CoFe2O4 (spinel) | measured | saturation moment per atom 0.529 μB
Fe (Im-3m, film, bcc, 5.6 monolayers on Ag(001), Pd/Au capped, 4 K) | measured | saturation moment per atom 2.66 μB
Ni0.7Fe2.3O4 (Fd-3m, spinel, 10 K) | measured | saturation moment per atom 0.4026 μB
Fe3O4 (Fd-3m, magnetite, spinel, approximate value) | measured | saturation moment per atom 0.57 μB
Mn3Ga (Fm-3m, film, cubic D0_3, on V-buffered MgO, possible atomic disorder, 300 K) | measured | saturation moment per atom 0.133 μB
GdNi5 (P6/mmm, CaCu5 type, saturation moment per rare earth ion, Ni non-magnetic) | measured | saturation moment per atom 1.13 μB
Rh0.8Co1.2MnSn (Fm-3m, L2_1 Heusler) | measured | saturation moment per atom 1.2 μB
CrBr3 | measured | saturation moment per atom 0.75 μB